Laboratory data

Th (0 K) | measured | cohesive energy 602.2 kJ/mol
Cr (standard enthalpy of atomization at 298 K, 298 K) | measured | cohesive energy 398 kJ/mol
C (sublimation enthalpy to monatomic gas at 298 K, 298 K) | measured | cohesive energy 716.7 kJ/mol
Ca (sublimation enthalpy) | measured | cohesive energy 178 kJ/mol
Li (atomisation enthalpy) | measured | cohesive energy 159.37 kJ/mol
PbCrO4 (298 K) | measured | cohesive energy 2519.2 kJ/mol
B (sublimation enthalpy to atoms) | measured | cohesive energy 565 kJ/mol
Hf (enthalpy of atomization) | measured | cohesive energy 621 kJ/mol
Mn (enthalpy of atomization at 298 K, 298 K) | measured | cohesive energy 283 kJ/mol
Rh (atomization enthalpy at 298 K, not 0 K, 298 K) | measured | cohesive energy 556 kJ/mol
Y (enthalpy of sublimation) | measured | cohesive energy 424.7 kJ/mol
Tl (standard enthalpy of atomization) | measured | cohesive energy 182.2 kJ/mol
Se (standard atomisation enthalpy at 298 K, 298 K) | measured | cohesive energy 227 kJ/mol
Cs (Im-3m, bcc, standard enthalpy of atomisation) | measured | cohesive energy 78.1 kJ/mol
Be (enthalpy of sublimation) | measured | cohesive energy 320 kJ/mol
Na (standard atomisation enthalpy) | measured | cohesive energy 109 kJ/mol